Measured properties

compound	unit cell (measured)
NdKP4O12 (monoclinic, PrNH4P4O12 type)	a = 7.888 Å, b = 12.447 Å, c = 10.77 Å
ZrN (powder, face-centred cubic)	a = 4.57 Å
CaMoO4 (tetragonal)	a = 5.24 Å, c = 11.46 Å
WC (film, face-centred cubic, metastable, in rapidly cooled sprayed WC-W2C layers)	a = 4.23 Å
Ag1.18Cu0.82S (mckinstryite)	a = 14.043 Å, b = 15.677 Å, c = 7.803 Å
Sr1.51Ba0.26Ca0.19Na0.09K0.04Al4.12Fe0.02Si11.89O32(H2O)10.07 (brewsterite)	a = 6.82 Å, b = 17.51 Å, c = 7.75 Å
KAl11O17 (β-alumina)	a = 5.584 Å, c = 22.67 Å
CF (monolayer, fluorographene, exfoliated or fluorinated graphene, C1F1)	a = 2.48 Å
Hg3OCl (poyarkovite, monoclinic)	a = 18.82 Å, b = 9.02 Å, c = 16.79 Å
Co2VSi (Heusler)	a = 5.657 Å
NdFeZn2Al8TiO19 (P63/mmc, powder, magnetoplumbite)	a = 5.624 Å, c = 22.092 Å
Cu7Te5 (P4/nmm, rickardite)	a = 3.98 Å, c = 6.12 Å
MnSO4 (powder, α)	c = 6.846 Å
Li0.6Mn0.1Ti0.1Fe2.2O4 (ceramic, spinel)	a = 8.325 Å
Cd3P2 (tetragonal, distorted anti-Tl2O3 type)	a = 8.746 Å, c = 12.28 Å
GdPS	a = 5.362 Å, b = 5.408 Å, c = 16.742 Å